Measured properties

formula, source, spontaneous polarisation [μC/cm²]
"Bi4Ti3O12 (monoclinic B1a1, along c, 298 K)", measured, 4
K10Sr44Nb102O304 (295 K), measured, 25
"LiTaO3 (trigonal, along c, 298 K)", measured, 50
"K4Fe(CN)6(H2O)3 (monoclinic, phase II, along [10-1], 193 K)", measured, 1.4
K3Li2Nb5O15 (298 K), measured, 24
PbTiO3 (approximate), measured, 80
K0.95Li0.05Ta0.45Nb0.55O3 (298 K), measured, 11
NH4Fe(SO4)2(H2O)12 (86 K), measured, 0.4